Measured properties

Researchers measured LiTi2O4 (Fd-3m, spinel) and found that its superconducting temperature is 12.4 K. Researchers measured Pd1.1Te (B8_1) and found that its superconducting temperature is 4.07 K. When YBa2(Cu0.99Zn0.01)3O7 is measured, the superconducting temperature is 78 K. When Ba0.6K0.4BiO3 is measured, the superconducting temperature is 32 K. When Bi1.5Pb0.5Sr2Ca2Cu3O10 (ceramic, zero resistance, sintered, without Zn diffusion) is measured, the superconducting temperature is 105 K. When KC3 is measured, the superconducting temperature is 3 K. When Ba24Ge100 (type-III clathrate, ambient pressure) is measured, the superconducting temperature is 0.24 K. Researchers measured V3Ga (Pm-3n, A15) and found that its superconducting temperature is 16.8 K. Researchers measured KC8 (stage-1 graphite intercalation compound, approximate value) and found that its superconducting temperature is 0.14 K. When Ba8Si46 (Pm-3n, type I clathrate) is measured, the superconducting temperature is 8 K. Researchers measured Ti0.815Cr0.185 (β, as-quenched) and found that its superconducting temperature is 4.41 K. Researchers measured Ru and found that its superconducting temperature is 0.49 K. Researchers measured Bi2Sr2CaCu2O8 (onset; oxygen content 8+y) and found that its superconducting temperature is 87 K. When YBa2Cu3O7 (twinned crystal, possibly incompletely oxygenated) is measured, the superconducting temperature is 87.3 K. When Ir0.265O0.035Ti0.65 (Fd-3m, E9_3) is measured, the superconducting temperature is 2.3 K. Researchers measured ErRh1.1Sn3.6 (re-entrant superconductor; phase II or III, not distinguished) and found that its superconducting temperature is 1.22 K. When Bi0.26Tl0.74 (L1_2, possibly ordered) is measured, the superconducting temperature is 4.15 K. When La1.85Sr0.15Cu0.975Zn0.025O4 (zero resistance, oxygen content 4-y) is measured, the superconducting temperature is 10 K. When Sr0.68La0.32Fe2As2 (film, onset, epitaxial film, maximum of dome) is measured, the superconducting temperature is 20.8 K. Researchers measured YBa2(Cu0.97Ni0.03)4O8 (ceramic, 124 phase, zero resistance, nominal composition) and found that its superconducting temperature is 51.5 K. When Tl2Ba2CuO6 (Tl2201, reduced in argon at ~550 C, slightly oxygen-poorer than nominal) is measured, the superconducting temperature is 85 K. When Re6Zr (A12) is measured, the superconducting temperature is 7.4 K. When ThRh4B4 is measured, the superconducting temperature is 4.5 K. When Hg (solid) is measured, the superconducting temperature is 4.152 K.